Experimental results

formula, source, superconducting temperature [K]
"YBa2Cu3O7 (Pmmm, orthorhombic)", measured, 92
La1.808Sr0.192CuO4 (oxygen content 4-delta), measured, 38